Measurements on CaCO3 (vaterite, proposed orthorhombic cell, Ama2) yield a unit cell of b = 7.16 Å, c = 4.13 Å.
Measurements on K2ReF8 (orthorhombic) yield a unit cell of a = 8.7 Å, b = 6.03 Å, c = 12.5 Å.
By experiment, one obtains for FeOOH (goethite) a unit cell of a = 9.96 Å, b = 3.02 Å, c = 4.61 Å.
By experiment, one obtains for Co (fcc, phase stable above 417 C) a unit cell of a = 3.54 Å.
Measurements on NiMn2.02O4.03 (Fd-3m, spinel) yield a unit cell of a = 8.38 Å.
By experiment, one obtains for La0.5Tl0.5Fe12O19 (P63/mmc, magnetoplumbite, along c, 298 K) a unit cell of c = 23.4 Å.
By experiment, one obtains for Cu(UO2)2(PO4)2(H2O)8 (P4/n, metatorbernite, Z = 2 cell) a unit cell of a = 6.97 Å, c = 17.31 Å.
By experiment, one obtains for Ce4Pt9Al13 (polycrystal) a unit cell of a = 4.17 Å, b = 11.44 Å, c = 19.81 Å.